Laboratory data

When Ho2Ni3B6 (298 K) is measured, the unit cell is b = 8.639 Å. Researchers measured RuSbS (arsenopyrite type, 298 K) and found that its unit cell is a = 6.18 Å. Researchers measured MgAl2O4 (spinel) and found that its unit cell is a = 8.059 Å. Researchers measured SiP (SiP type, orthorhombic) and found that its unit cell is a = 3.51 Å. When Mg0.5AlB14 (MgAlB14 type, orthorhombic) is measured, the unit cell is a = 5.858 Å, b = 8.115 Å, c = 10.313 Å. When Nd3Co11B4 (P6/mmm, Ce3Co11B4 type, 298 K) is measured, the unit cell is c = 9.808 Å. Researchers measured La2O2SO4 (powder, monoclinic) and found that its unit cell is a = 14.345 Å, b = 4.259 Å, c = 8.387 Å. Researchers measured Nd2O3 (hexagonal) and found that its unit cell is a = 3.831 Å, c = 5.998 Å. When Sr10(AsO4)6Cl2 (apatite) is measured, the unit cell is a = 10.18 Å, c = 7.28 Å. Researchers measured Cu3SbSe4 (Fm-3m, high-temperature phase) and found that its unit cell is a = 5.637 Å. When K0.95Li0.05Ta0.50Nb0.50O3 (P4mm, tetragonal perovskite, 298 K) is measured, the unit cell is a = 3.981 Å, c = 3.984 Å. When Er (hcp) is measured, the unit cell is a = 3.559 Å, c = 5.587 Å. Researchers measured Cu5FeS4 (tetragonal) and found that its unit cell is a = 10.94 Å, c = 21.88 Å. When ZrNi2Ga (Fm-3m, polycrystal, L2_1 Heusler, 300 K) is measured, the unit cell is a = 6.098 Å. Researchers measured CsZnYSe3 (orthorhombic, 153 K) and found that its unit cell is a = 4.141 Å, b = 15.815 Å, c = 10.928 Å. Researchers measured As (black phosphorus type, orthorhombic) and found that its unit cell is b = 10.85 Å. Researchers measured Ni(NH3)6(ClO4)2 (Fm-3m, K2PtCl6 type) and found that its unit cell is a = 11.4 Å. Researchers measured C (cF8) and found that its unit cell is a = 3.567 Å. When LaY2Ni9 (R-3m, 3R, PuNi3 type) is measured, the unit cell is a = 5.02 Å, c = 24.48 Å. Researchers measured Y2Fe17 (P63/mmc, Th2Ni17 type) and found that its unit cell is a = 8.464 Å, c = 8.312 Å. When FeIn2S4 (Fd-3m, spinel) is measured, the unit cell is a = 10.63 Å. When CsFeF3 (P63/mmc, 6L hexagonal perovskite) is measured, the unit cell is a = 6.158 Å, c = 14.855 Å. When K6Sn4(SO4)6Br2 (P63, apatite) is measured, the unit cell is a = 10.256 Å. When Sn3(OH)2OSO4 (orthorhombic) is measured, the unit cell is b = 4.945 Å.